Measurements on Ni yield a longitudinal speed of sound of 5.79 km/s.
By experiment, one obtains for MgCO3 (R-3c, magnesite) a longitudinal speed of sound of 8.2 km/s.
Measurements on CaSO4 (anhydrite, isotropic polycrystal average) yield a longitudinal speed of sound of 6.01 km/s.
By experiment, one obtains for InAs (zincblende, along [110], 300 K) a longitudinal speed of sound of 4.35 km/s.
By experiment, one obtains for Al2O3 (approximate) a longitudinal speed of sound of 10.52 km/s.
Measurements on CaCO3 (R-3c, calcite, along [10-10]) yield a longitudinal speed of sound of 7.35 km/s.
Measurements on Nb3Sn (24.5 at.% Sn, ultrasonic, along [110], 300 K) yield a longitudinal speed of sound of 5.022 km/s.
By experiment, one obtains for MgAl2O4 (Fd-3m, spinel, Hill average from single-crystal elastic constants, 298 K) a longitudinal speed of sound of 9.776 km/s.
Measurements on CaF2 (fluorite, along [111], 293 K) yield a longitudinal speed of sound of 6.5 km/s.
By experiment, one obtains for KCl (lightly Li-doped) a longitudinal speed of sound of 3.9 km/s.
Measurements on Mg2SiO4 (Imma, polycrystal, β, 298 K) yield a longitudinal speed of sound of 9.55 km/s.
By experiment, one obtains for Fe0.7Ni0.3 (polycrystal, fcc, austenitic, 30% Ni, 298 K) a longitudinal speed of sound of 4.65 km/s.
Measurements on ZnS (sphalerite) yield a longitudinal speed of sound of 5.31 km/s.
Measurements on Al (polycrystal, commercial-purity foil, above 99%) yield a longitudinal speed of sound of 6.36 km/s.
By experiment, one obtains for Na0.7WO3 (cubic, Hill average of measured adiabatic single-crystal elastic constants, 436 K) a longitudinal speed of sound of 6.274 km/s.
By experiment, one obtains for C (Fd-3m, diamond, along [110]) a longitudinal speed of sound of 18.32 km/s.